CaSiO3 (wollastonite, given as specific gravity) was studied experimentally, and its density equals 2.9 g/cm³.
As measured, MoSi2 (I4/mmm, C11_b) is found to have a density of 6.31 g/cm³.
Cs2Mg(SO4)2(H2O)6 (monoclinic Tutton's salt) was studied experimentally, and its density equals 2.67 g/cm³.
As measured, W (initial density of shock samples) is found to have a density of 19.35 g/cm³.
As measured, Cu2O(SO4) (C2/m, dolerophanite, 298 K) is found to have a density of 4.171 g/cm³.
Al2SiO5 (andalusite, natural, 1.1% of Al replaced by Mn, Fe, Ti) was studied experimentally, and its density equals 3.13 g/cm³.
As measured, PbCrO4 (monoclinic, 288 K) is found to have a density of 6.12 g/cm³.
As measured, (Ag0.57Ni0.22)Ni(H2O)2BP2O8(H2O)0.67 (hexagonal, X-ray density from cell) is found to have a density of 3.145 g/cm³.